Pb by measurement -> melting point 600 K